Measured properties

## Pr (enthalpy of atomisation at 298 K, 298.15 K)
Measured results
cohesive energy: 85 kcal/mol

## Cd (heat of sublimation to free atoms, 298 K)
Measured results
cohesive energy: 27 kcal/mol

## P4O10 (crystalline, atomization enthalpy at 298 K, 298 K)
Measured results
cohesive energy: 1612.8 kcal/mol

## MgTe (four-coordinate structure)
Measured results
cohesive energy: 132 kcal/mol

## Os (enthalpy of sublimation)
Measured results
cohesive energy: 187.4 kcal/mol

## Na (enthalpy of atomization at 300 K, 300 K)
Measured results
cohesive energy: 26 kcal/mol

## Na (sublimation enthalpy at room temperature, 298 K)
Measured results
cohesive energy: 25.9 kcal/mol

## Si
Measured results
cohesive energy: 105 kcal/mol